Reported measurements

CaHPO4 (for P-O) by measurement -> bond length 1.54 Å
LiCl (face-centered cubic alkali halide, for Li-Cl) by measurement -> bond length 2.57 Å
MnTe (P63/mmc, NiAs type, for Mn-Te) by measurement -> bond length 2.91 Å
Hg (α (rhombohedral), for Hg-Hg) by measurement -> bond length 2.99 Å
NaN2H3BH3 (P21/c, for B-N, 298 K) by measurement -> bond length 1.537 Å
N2O4 (cubic, for N-O, 20 K) by measurement -> bond length 1.1893 Å
ZrCl3 (for Zr-Cl) by measurement -> bond length 2.55 Å
AlWO4 (C2/m, for W-W) by measurement -> bond length 2.61 Å